composition	formation enthalpy (measured) [kJ/mol]
ZnSe (α, third-law evaluation, 298.15 K)	-175.9
CaAl2Si2O8 (P-1, anorthite, ordered, chemically pure natural sample, 298 K)	-4232.5
NaF (298 K)	-569
NaAlSi2O6(H2O) (analcime, 298 K)	-3306
PuI3 (298 K)	-579.2
Cu2GeSe3 (298 K)	-173.9
AgBiS2 (298 K)	-118.6
AlOCl (orthorhombic, 298 K)	-793.3
H4P2O7 (relative to white phosphorus, 298.15 K)	-2241
Mg3P2 (relative to white phosphorus, 298 K)	-464.6
BaH2 (orthorhombic, 298 K)	-171.5
Co3C (298 K)	16.511
Na2SeO3 (298.15 K)	-959.62
K2CuCl4(H2O)2	-1707.1
CaF2 (Fm-3m, fluorite, 298 K)	-1219.6
HgBr2 (Cmc21, 298 K)	-169.5
ICl3 (P-1, 298 K)	-89.29
Zr(HPO4)2(H2O)2 (298 K)	-3741.2
TiC (Fm-3m, NaCl type, 298 K)	-186.2
Li2Se2O5 (298 K)	-1310.9
Pr2O3 (A-type)	-1823
TlOH	-238.07
TiBr3 (298 K)	-548.5
EuSe (Fm-3m, rock-salt, 298 K)	-392.4